Laboratory data

- MnSi (film, strained epitaxial ultrathin film on Si(111), helical order): Curie temperature (lab-measured) 45 K
- Gd (bulk, approximate): Curie temperature (lab-measured) 293 K